As measured, YBa2Cu3O6.05 (tetragonal, 4p, relative to Fermi level, for Y) is found to have a core-level binding energy of 24.5 eV.

Nb (N2,3, for Nb) was studied experimentally, and its core-level binding energy equals 34 eV.

CuFe2O4 (powder, 2p3/2 main peak, Cu2+, fresh calcined catalyst, for Cu) was studied experimentally, and its core-level binding energy equals 934.2 eV.

TiN (Ti 2p3/2, for Ti) was studied experimentally, and its core-level binding energy equals 454.8 eV.

Ru (3p3/2, for Ru) was studied experimentally, and its core-level binding energy equals 461.3 eV.

As measured, Ti2O3 (film, Ti 2p1/2, fitted component of mixed oxynitrided surface layer, for Ti) is found to have a core-level binding energy of 462.87 eV.

Ta2O5 (film, 4f5/2, in passive film on Ni superalloy, for Ta) was studied experimentally, and its core-level binding energy equals 27.8 eV.

As measured, Au (4f7/2, used as energy reference, for Au) is found to have a core-level binding energy of 84 eV.

Al (film, 2s, metallic Al in AlOxNy film, for Al) was studied experimentally, and its core-level binding energy equals 117.8 eV.

Co3O4 (film, for Co) was studied experimentally, and its core-level binding energy equals 780.2 eV.

Y3Al5O12 (Ia-3d, garnet, Al 2p, tetrahedral Al site, doped with Pr and Mg, for Al) was studied experimentally, and its core-level binding energy equals 73.4 eV.

As measured, Pb0.85Sn0.15Ti0.95Mn0.05O3 (ceramic, perovskite, 3d3/2, nominal composition, for Sn) is found to have a core-level binding energy of 494.7 eV.

MnMoO4 (powder, 3d5/2, after use as methane oxidation catalyst, for Mo) was studied experimentally, and its core-level binding energy equals 231.76 eV.

La0.5Ca0.5MnO3 (2p3/2, Mn4+ component, for Mn) was studied experimentally, and its core-level binding energy equals 642 eV.

As measured, Pm (4d, for Pm) is found to have a core-level binding energy of 121 eV.

Cu2O (2p3/2, for Cu) was studied experimentally, and its core-level binding energy equals 932.6 eV.

Yb (4p1/2, for Yb) was studied experimentally, and its core-level binding energy equals 399 eV.

AlAs (2p1/2, for Al) was studied experimentally, and its core-level binding energy equals 75 eV.

K2UF6 (powder, 2p3/2, relative to vacuum, charging-corrected with C 1s = 290.0 eV, for K) was studied experimentally, and its core-level binding energy equals 297.8 eV.

K (2s, for K) was studied experimentally, and its core-level binding energy equals 379 eV.

Na2Al2Si3O10(H2O)2 (natrolite, 1s, for Na) was studied experimentally, and its core-level binding energy equals 1072.4 eV.

As measured, Bi2S3 (Pnma, polycrystal, 4f7/2; lightly CuCl2-doped sample, Bi at grain boundaries, for Bi) is found to have a core-level binding energy of 158.6 eV.

As measured, Si3N4 (powder, Si 2p, HF-leached powder, main deconvoluted peak, for Si) is found to have a core-level binding energy of 101.4 eV.

NaNO3 (N 1s, referenced to C 1s = 284.6 eV, for N) was studied experimentally, and its core-level binding energy equals 407 eV.

Ni (3s, for Ni) was studied experimentally, and its core-level binding energy equals 112 eV.

As measured, LiNi0.79Co0.1Mn0.1Cr0.01O2 (2p3/2, fitted Cr6+ component, C 1s = 284.6 eV, for Cr) is found to have a core-level binding energy of 578.1 eV.

TiO2 (P42/mnm, powder, rutile, 2p3/2, for Ti) was studied experimentally, and its core-level binding energy equals 458.6 eV.

As measured, Mn (2p3/2, for Mn) is found to have a core-level binding energy of 638.89 eV.

Ta (4f7/2, for Ta) was studied experimentally, and its core-level binding energy equals 21.83 eV.

As measured, K4Fe(CN)6 (Fe 2p3/2, for Fe) is found to have a core-level binding energy of 708.8 eV.

In2O (In photoelectron line, for In) was studied experimentally, and its core-level binding energy equals 444.1 eV.

As measured, Tb (4p3/2, for Tb) is found to have a core-level binding energy of 284.1 eV.